Experimental results

SiC (film, polycrystalline plasma-CVD film, undoped n-type, approximate, Hall) | experimental | electron mobility 10 cm²/(V s)